composition & method & ferroelectric Curie temperature [°C] \\
\hline
BaTi0.96Sn0.04O3 (ceramic, orthorhombic) & experiment & 95 \\
PbBi2Nb2O9 (ceramic, dielectric anomaly, no hysteresis loops observed) & experiment & 526 \\
BaTiO3 (ceramic) & experiment & 125 \\
Pb(Zr0.75Ti0.25)O3 (ceramic, rhombohedral perovskite) & experiment & 320 \\
Sr2Bi4Ti5O18 (ceramic, sol-gel, sintered at 1050 C, 94% dense) & experiment & 259 \\
BaTiO3 (perovskite, approximate; tetragonal to cubic) & experiment & 130 \\
BaTiO3 (film, approximate, vacuum-deposited films down to 0.023 um thick) & experiment & 120 \\
LiNbO3 (MgO-doped congruent, Li:Nb:Mg 46.1:51.6:2.9) & experiment & 1213 \\
Pr2Ti2O7 (ceramic, perovskite-layered, textured 87%, spark plasma sintered) & experiment & 1555 \\
Pb(Zr0.52Ti0.48)O3 (perovskite, morphotropic phase boundary composition) & experiment & 386 \\
(Na2O)8.2(BaO)40.7(Nb2O5)51.1 (peak temperature on heating) & experiment & 580 \\
PbNb2O6 & experiment & 550 \\
(K0.44Na0.52Li0.04)(Nb0.84Ta0.10Sb0.06)O3 (ceramic, perovskite) & experiment & 265 \\